As measured, LiInS2 (d31) is found to have a second-harmonic coefficient of 7.2 pm/V. As measured, AgGaSe2 (at 10600 nm, d36) is found to have a second-harmonic coefficient of 33.1 pm/V. As measured, KH2AsO4 (at 694.3 nm, tetragonal, d14) is found to have a second-harmonic coefficient of 0.41 pm/V. LaBGeO5 (at 1064 nm, d33) was studied experimentally, and its second-harmonic coefficient equals 0.35 pm/V. As measured, Sr0.5Ba0.5Nb2O6 (at 1064.2 nm, tetragonal, d33) is found to have a second-harmonic coefficient of 12.85 pm/V. HgGa2S4 (tetragonal, d36, relative to quartz d11) was studied experimentally, and its second-harmonic coefficient equals 26.8 pm/V. As measured, TeO2 (at 659 nm, tetragonal, d14) is found to have a second-harmonic coefficient of 4.13 pm/V. LiIO3 (at 1064 nm, d33) was studied experimentally, and its second-harmonic coefficient equals 4.6 pm/V. RbTiOPO4 (at 1064 nm, KTP type, d32) was studied experimentally, and its second-harmonic coefficient equals 4.1 pm/V. LiInSe2 (at 2300 nm, d24) was studied experimentally, and its second-harmonic coefficient equals 8.17 pm/V. NaNO2 (at 1064 nm, orthorhombic, d15) was studied experimentally, and its second-harmonic coefficient equals 0.074 pm/V. As measured, KH2AsO4 (d36) is found to have a second-harmonic coefficient of 0.48 pm/V.